When Al ((111) face, intrinsic fault) is measured, the stacking-fault energy is 0.17 J/m².
Researchers measured Pb (298 K) and found that its stacking-fault energy is 0.03 J/m².
When Ge (Fd-3m, diamond cubic, intrinsic fault) is measured, the stacking-fault energy is 0.06 J/m².
When Pt (fcc, 1573 K) is measured, the stacking-fault energy is 0.22 J/m².
When Co (α) is measured, the stacking-fault energy is 0.025 J/m².
When Cu0.94Ge0.06 (fcc) is measured, the stacking-fault energy is 0.015 J/m².
When Ag0.97Zn0.03 (intrinsic fault, 298 K) is measured, the stacking-fault energy is 0.019 J/m².
When Cu0.9Al0.1 (intrinsic fault, 298 K) is measured, the stacking-fault energy is 0.01 J/m².
When InP (F-43m, zincblende) is measured, the stacking-fault energy is 0.018 J/m².
Researchers measured Pb (Fm-3m, fcc) and found that its stacking-fault energy is 0.025 J/m².